InSb (heavy holes) by measurement -> hole mass 0.47 m_e
InAs (F-43m, zincblende, bulk, light holes, 80 to 298 K) by measurement -> hole mass 0.024 m_e